| Compound | Forbidden gap (eV) |
|---|---|
| Fe3Al | 0 |
| AgAlSnSe4 | 1.85 |